## KMgCl3(H2O)6 (carnallite, specific gravity, rounded)
Measured results
density: 1.6 g/cm³

## InCl (yellow, 298 K)
Measured results
density: 4.19 g/cm³

## Pb5(AsO3)3Cl (P63, finnemanite)
Measured results
density: 7.265 g/cm³

## Rb5I(I3)(BiI6)(H2O)2 (R-3m)
Measured results
density: 3.9 g/cm³

## Sm2Si2O7 (P21/c, powder, type G (pseudo-orthorhombic, P21/n))
Measured results
density: 5.23 g/cm³

## Na1.67Mn0.61Ti1.37F7 (face-centred cubic, pyrochlore-like)
Measured results
density: 2.96 g/cm³

## DyCl3 (273 K)
Measured results
density: 3.67 g/cm³

## Cu (polycrystal, 99.9% Cu, 293 K)
Measured results
density: 8.9 g/cm³

## KInSi1.32Sn0.68Se6 (monoclinic, X-ray density)
Measured results
density: 4.179 g/cm³

## K6Sn2Se6 (monoclinic, X-ray density, 203 K)
Measured results
density: 3.395 g/cm³

## Al2O3 (alumina)
Measured results
density: 3.9 g/cm³

## InPb(PO4)(PO3(OH)) (monoclinic, calculated from X-ray cell)
Measured results
density: 5.22 g/cm³

## Cs2NaGdBr6 (elpasolite, Ce-doped)
Measured results
density: 4.18 g/cm³

## Mg2Ge (298 K)
Measured results
density: 3.09 g/cm³

## Be3Al2Si6O18 (beryl, aquamarine variety)
Measured results
density: 2.72 g/cm³

## Na3P (X-ray density)
Measured results
density: 1.75 g/cm³

## FeCr2O4 (Fd-3m, chromite)
Measured results
density: 5.1 g/cm³

## Zr(SO4)2(H2O)4 (Fddd)
Measured results
density: 2.85 g/cm³

## CuZn7(OH)13(SiO(OH)3SO4) (bechererite, calculated from X-ray cell)
Measured results
density: 3.51 g/cm³

## CeO2 (given as specific gravity)
Measured results
density: 7.3 g/cm³

## VOCl (Pmmn, TiOCl type, calculated from lattice constants)
Measured results
density: 3.45 g/cm³

## As (α, blue, hexagonal, 293 K)
Measured results
density: 5.73 g/cm³

## (H3O)Mg(H2O)2(BP2O8)(H2O) (hexagonal, calculated from X-ray cell)
Measured results
density: 2.439 g/cm³

## PdBr2 (amorphous, 288 K)
Measured results
density: 5.173 g/cm³

## Ca2Zn(AsO4)2(H2O)2 (P-1, gaitite)
Measured results
density: 3.8 g/cm³

## OsSb2 (Pnnm, loellingite)
Measured results
density: 11.31 g/cm³

## NiAs (P63/mmc, niccolite, 298 K)
Measured results
density: 7.776 g/cm³

## Al4C3 (hexagonal, 298 K)
Measured results
density: 2.95 g/cm³

## Au (compressed)
Measured results
density: 19.3 g/cm³

## Rb4Nb11O30 (R-3m, rhombohedral)
Measured results
density: 4.4 g/cm³

## Fe2(SO4)3(H2O)7 (kornelite)
Measured results
density: 2.31 g/cm³

## Al(OH)3 (gibbsite)
Measured results
density: 2.35 g/cm³